Measured properties

Task: give the experimental result for Ge (acceptor, for Ni).
Answer: defect level above the valence band 0.2 eV

Q: What defect level above the valence band has been measured for InSb (acceptor, for Ge)?
A: 0.00925 eV.

Task: give the experimental result for Si (acceptor, for Pt).
Answer: defect level above the valence band 0.42 eV

Task: give the experimental result for Ge (acceptor, second ionization level, for Zn).
Answer: defect level above the valence band 0.095 eV

Task: give the experimental result for GaAs (acceptor, Ga on As site, neutron-irradiated, for Ga antisite, 77 K).
Answer: defect level above the valence band 0.077 eV

Task: give the experimental result for ZnSe (acceptor, on Se site, first of two levels, for Sb).
Answer: defect level above the valence band 0.7 eV

Q: What defect level above the valence band has been measured for GaAs (acceptor, for Ga vacancy)?
A: 0.18 eV.

Q: What defect level above the valence band has been measured for ZnTe (acceptor on Zn site, approximate, for Cu)?
A: 0.15 eV.